When Mg2SiO4 (Pnma, forsterite) is measured, the pressure derivative of the bulk modulus is 4.9.

When Au (Fm-3m, fcc) is measured, the pressure derivative of the bulk modulus is 5.9.

Researchers measured Fe2SiO4 (γ (ringwoodite), isothermal) and found that its pressure derivative of the bulk modulus is 4.1.

Researchers measured NaF and found that its pressure derivative of the bulk modulus is 5.18.

When NaCl (halite) is measured, the pressure derivative of the bulk modulus is 3.9.

Researchers measured IrSb3 (Im-3, powder, skutterudite, 298 K) and found that its pressure derivative of the bulk modulus is 4.8.

When CsI (isothermal, 298 K) is measured, the pressure derivative of the bulk modulus is 5.93.

Researchers measured La0.8Rh4P12 (Im-3, filled skutterudite, Murnaghan-Birch fit) and found that its pressure derivative of the bulk modulus is 7.9294.